In the laboratory, EuNi0.35Ge1.65 (P6/mmm, AlB2 type) shows a unit cell of a = 4.17 Å, c = 4.48 Å.
In the laboratory, BaCO3 (aragonite) shows a unit cell of a = 5.27 Å, b = 8.85 Å.
According to lab measurements, IF5 (monoclinic, 153 K) has a unit cell of a = 18.2 Å, b = 6.86 Å, c = 15.16 Å.
In the laboratory, InAs0.4P0.6 shows a unit cell of a = 5.95 Å.
According to lab measurements, NaCa2Fe5Al2Si6O22(OH)2 (hastingsite) has a unit cell of a = 9.98 Å, b = 18.15 Å, c = 5.32 Å.
According to lab measurements, Ni3(NO3)2(OH)4 (P-3m1, hexagonal, Ni(OH)2-derived, first of two probable crystallite types) has a unit cell of a = 3.07 Å.
In the laboratory, Ge4Bi2Te7 (cubic, metastable, highly disordered) shows a unit cell of a = 6.05 Å.
According to lab measurements, Ti5Si3 (P63/mcm, D8_8) has a unit cell of a = 7.45 Å, c = 5.12 Å.
According to lab measurements, (NH4)3Fe(SO4)3 (R3c, pyracmonite, natural, minor K and Al) has a unit cell of a = 15.22 Å, c = 8.93 Å.
According to lab measurements, Sr2FeTiO5.5 (Pm-3m, powder, perovskite) has a unit cell of a = 3.9 Å.
In the laboratory, CuAl2 (I4/mcm, CuAl2 type) shows a unit cell of a = 6.06 Å, c = 4.89 Å.
In the laboratory, Rb2CrF5 (298 K) shows a unit cell of a = 7.51 Å, b = 5.72 Å, c = 11.98 Å.
According to lab measurements, K0.5Na0.5NbO3 (powder, monoclinic perovskite, crushed single crystal, monoclinic cell fit) has a unit cell of a = 4 Å, b = 3.94 Å, c = 4 Å.
According to lab measurements, Fe3(OH)3(PO4)2 (kryzhanovskite) has a unit cell of a = 9.4 Å, b = 9.97 Å, c = 8.54 Å.
In the laboratory, AlBr3 (monoclinic) shows a unit cell of a = 10.2 Å, b = 7.09 Å, c = 7.48 Å.
According to lab measurements, CdMnCrO4 (Fd-3m, spinel) has a unit cell of a = 8.62 Å.
According to lab measurements, Sm6MnGe2S14 (hexagonal) has a unit cell of c = 5.79 Å.
In the laboratory, YBa2Cu3O7 (powder, orthorhombic, nominal oxygen content) shows a unit cell of a = 3.82 Å, b = 3.89 Å, c = 11.67 Å.
In the laboratory, ErFe8.6Mn3.4 (I4/mmm, polycrystal, ThMn12 type, nominal composition, 298 K) shows a unit cell of a = 8.46 Å, c = 4.75 Å.
In the laboratory, Na2Ca2Al6Si9O30(H2O)8 (mesolite) shows a unit cell of a = 18.4 Å, b = 56.66 Å, c = 6.54 Å.
In the laboratory, GdFeO3 (GdFeO3 type, Pbnm setting) shows a unit cell of a = 5.35 Å, b = 5.61 Å, c = 7.67 Å.
In the laboratory, (CeS)1.16NbS2 (misfit layer structure, CeS sublattice, Cm2a) shows a unit cell of a = 5.73 Å, b = 5.76 Å, c = 11.41 Å.
In the laboratory, RbOH (anti-TlI type) shows a unit cell of a = 4.15 Å, b = 12.2 Å, c = 4.3 Å.
According to lab measurements, NaCoF4 (NaTiF4 type) has a unit cell of a = 4.96 Å, b = 5.52 Å, c = 10.8 Å.
According to lab measurements, YCoAl2 (MgCuAl2 type) has a unit cell of b = 10.15 Å, c = 7.06 Å.
According to lab measurements, TlBa2Ca2Cu3O9 (tetragonal) has a unit cell of c = 15.9 Å.
According to lab measurements, ZnSe2O5(H2O)3 (monoclinic, earlier cell, later reformulated as Zn(HSeO3)2(H2O)2) has a unit cell of a = 12.67 Å, b = 6.89 Å, c = 8.38 Å.
In the laboratory, Ni11As8 (P41212, maucherite (tetragonal), 298 K) shows a unit cell of a = 6.87 Å, c = 21.81 Å.
According to lab measurements, Li7Ge2 has a unit cell of a = 9.24 Å, b = 13.21 Å, c = 4.63 Å.
In the laboratory, Ta0.6Ru0.4 (tetragonally distorted CsCl type) shows a unit cell of a = 3.13 Å, c = 3.27 Å.
According to lab measurements, Fe (Fm-3m, γ (fcc), 1184 K) has a unit cell of a = 3.65 Å.
In the laboratory, FeAl2GeO5(OH)2 (carboirite) shows a unit cell of a = 9.51 Å, b = 5.57 Å, c = 9.3 Å.